KBr | experimental | electronic permittivity 2.3
TeI (α) | experimental | electronic permittivity 12